Laboratory data

NH4NO3 (solid, 298 K) | measured | cohesive energy 2929.1 kJ/mol
Dy (P63/mmc, hcp) | measured | cohesive energy 297.26 kJ/mol
V (enthalpy of atomization to monatomic gas at 298 K, 298 K) | measured | cohesive energy 514.6 kJ/mol
V (standard enthalpy of atomization at 298 K, 298 K) | measured | cohesive energy 514 kJ/mol
Ru (enthalpy of atomisation at 298 K, 298 K) | measured | cohesive energy 669 kJ/mol
Fe2O3 (atomisation enthalpy at 298 K, 298.15 K) | measured | cohesive energy 2404.3 kJ/mol
C (atomisation enthalpy at 298.15 K, 298 K) | measured | cohesive energy 716.7 kJ/mol
Dy (enthalpy of atomization at 298.15 K, 298.15 K) | measured | cohesive energy 290.4 kJ/mol